{"formula": "Mo0.817W0.183 (provisional values, well-annealed alloy, 293 K)", "source": "experimental", "linear thermal expansion coefficient [10⁻⁶/K]": 4.9}
{"formula": "Al (150 K)", "source": "experimental", "linear thermal expansion coefficient [10⁻⁶/K]": 17}